Experimental results

formula	unit cell (measured)
SbNCa3 (Pm-3m, cubic antiperovskite)	a = 4.854 Å
EuC(NH)3 (P63/m, powder, sample contains unidentified side phase)	a = 5.163 Å, c = 7.199 Å